Laboratory data

TiN (fcc) was studied experimentally, and its thermal conductivity equals 29.1 W/(m K).
TiC (Fm-3m, NaCl type, 298 K) was studied experimentally, and its thermal conductivity equals 16.7 W/(m K).
Si (873 K) was studied experimentally, and its thermal conductivity equals 41 W/(m K).
As measured, C (graphite, pyrolytic, along c, 400 K) is found to have a thermal conductivity of 4.09 W/(m K).
As measured, Ga (solid) is found to have a thermal conductivity of 33.68 W/(m K).
As measured, CdS (298 K) is found to have a thermal conductivity of 15.91 W/(m K).
CaCO3 (R-3c, calcite, along c, 298 K) was studied experimentally, and its thermal conductivity equals 5.526 W/(m K).
As measured, Bi2Te3 (lattice part, along c, 300 K) is found to have a thermal conductivity of 0.7 W/(m K).
Sr8Ga16Ge30 (type I clathrate, 298 K) was studied experimentally, and its thermal conductivity equals 0.9 W/(m K).
MgSiO3 (enstatite, 293 K) was studied experimentally, and its thermal conductivity equals 4.47 W/(m K).
As measured, Er (77 K) is found to have a thermal conductivity of 11 W/(m K).
As measured, Al (573 K) is found to have a thermal conductivity of 230 W/(m K).
As measured, SiO2 (quartz, along c, 873.2 K) is found to have a thermal conductivity of 4.1 W/(m K).
As measured, Fe is found to have a thermal conductivity of 71.2 W/(m K).
As measured, C (graphite, pyrolytic graphite, density 1.9 g/cm3, in the basal plane) is found to have a thermal conductivity of 1300 W/(m K).
Bi0.94Pb0.06CuSeO (polycrystal, total, nominal composition, 873 K) was studied experimentally, and its thermal conductivity equals 0.5 W/(m K).
As measured, ZnTe (F-43m, sphalerite) is found to have a thermal conductivity of 14 W/(m K).
As measured, ZrN (1773 K) is found to have a thermal conductivity of 26 W/(m K).
As measured, Ni0.889Cr0.111 (composition read as wt%, 673 K) is found to have a thermal conductivity of 24.8 W/(m K).
As measured, Ag3.8Mo9Se11 (lattice part, 750 K) is found to have a thermal conductivity of 0.4 W/(m K).
As measured, Ag (173 K) is found to have a thermal conductivity of 435.4 W/(m K).
Cr7C3 was studied experimentally, and its thermal conductivity equals 19.1 W/(m K).
As measured, Ni (200 K) is found to have a thermal conductivity of 107 W/(m K).
As measured, SiO2 (low quartz, orientation average, 373 K) is found to have a thermal conductivity of 6.7 W/(m K).